Reported measurements

As measured, B (β, 298.15 K) is found to have a standard entropy of 5.83 J/(mol K).
GaTe (monoclinic, 298 K) was studied experimentally, and its standard entropy equals 85.4 J/(mol K).
As measured, GaP (298 K) is found to have a standard entropy of 52.3 J/(mol K).
As measured, Ca2B2O5 (298 K) is found to have a standard entropy of 145.1 J/(mol K).
V2O3 (R-3c, karelianite) was studied experimentally, and its standard entropy equals 98.1 J/(mol K).
LiCl(H2O) was studied experimentally, and its standard entropy equals 103 J/(mol K).
Tl (P63/mmc, hcp, 298 K) was studied experimentally, and its standard entropy equals 64.2 J/(mol K).
As measured, ZnSO4 (298 K) is found to have a standard entropy of 111 J/(mol K).